Values from experiment

| formula | transition pressure [GPa], experimental |
|---|---|
| Bi (R-3m, α (α-As type, hR2), to β, β-Bi type (mC4)) | 2.6 |
| Yb (Im-3m, cI2-W, to hP2-Mg type, 298 K) | 26 |
| NaClO3 (between phases II and III, 373 K) | 3.0891 |
| NiI2 (Mott transition from antiferromagnetic insulator to nonmagnetic metal, no structural change) | 19 |
| SnO2 (P42/mnm, rutile, to CaCl2-type structure, bulk) | 11.8 |
| Sr (beta-Sn type, to a complex structure) | 35 |
| BaClF (P4/nmm, PbClF type) | 21 |
| Ba (to Ba-II, 300 K) | 5.5 |